Measured properties

ReO3 (298 K) by measurement -> formation enthalpy -610.86 kJ/mol
HgI2 (298 K) by measurement -> formation enthalpy -105 kJ/mol
SrWO4 (298 K) by measurement -> formation enthalpy -1621.3 kJ/mol
VC (Fm-3m, NaCl-type) by measurement -> formation enthalpy -100 kJ/mol